Reported measurements

Task: give the experimental result for Ar (solid, 50 K).
Answer: density 1720 kg/m³

Q: What density has been measured for CdS (wurtzite, 298 K)?
A: 4820 kg/m³.

Task: give the experimental result for Dy (293 K).
Answer: density 8500 kg/m³

Q: What density has been measured for CrN?
A: 6140 kg/m³.

Q: What density has been measured for Tb (α, 298.15 K)?
A: 8230 kg/m³.

Q: What density has been measured for H2O (ice, 263 K)?
A: 919 kg/m³.

Q: What density has been measured for Sm (α-Sm, 298 K)?
A: 7540 kg/m³.

Task: give the experimental result for Si3N4 (α).
Answer: density 3180 kg/m³

Task: give the experimental result for Ag (150 K).
Answer: density 10600 kg/m³

Q: What density has been measured for MgCO3 (298 K)?
A: 2960 kg/m³.

Q: What density has been measured for TeBr4 (288 K)?
A: 4310 kg/m³.

Task: give the experimental result for Zn2La8(SiO4)6O2 (P63/m).
Answer: density 5190 kg/m³

Task: give the experimental result for Si3N4 (amorphous, 300 K).
Answer: density 2890 kg/m³

Q: What density has been measured for NH4MgPO4(H2O)6 (293 K)?
A: 1720 kg/m³.

Task: give the experimental result for MgO(Al2O3)2.61 (Fd-3m, spinel).
Answer: density 3620 kg/m³

Task: give the experimental result for NaAlSi3O8 (albite).
Answer: density 2650 kg/m³